MgAl2O4 (Fd-3m, spinel (normal), 293 to 873 K) by measurement -> volume thermal expansion coefficient 29 10⁻⁶/K
Hg2Cl2 (calomel, 293 to 423 K) by measurement -> volume thermal expansion coefficient 103 10⁻⁶/K
K (80 K) by measurement -> volume thermal expansion coefficient 161 10⁻⁶/K
Cd (373 K) by measurement -> volume thermal expansion coefficient 91 10⁻⁶/K
CaO (from fit to measured volumes, 1292 K) by measurement -> volume thermal expansion coefficient 46 10⁻⁶/K
CaY4(SiO4)3O (apatite, 298 to 1163 K) by measurement -> volume thermal expansion coefficient 24 10⁻⁶/K
PtSe2 (P-3m1, powder, Cd(OH)2 type, 293 to 556 K) by measurement -> volume thermal expansion coefficient 31 10⁻⁶/K
MgSiO3 (enstatite, 293 to 673 K) by measurement -> volume thermal expansion coefficient 28 10⁻⁶/K
NaBr (194 to 273 K) by measurement -> volume thermal expansion coefficient 119 10⁻⁶/K
FeS2 (pyrite, 298 K) by measurement -> volume thermal expansion coefficient 31 10⁻⁶/K
CaCO3 (Pnma, aragonite, 298 K) by measurement -> volume thermal expansion coefficient 62 10⁻⁶/K
H2O (ice Ih, 93.15 K) by measurement -> volume thermal expansion coefficient 25 10⁻⁶/K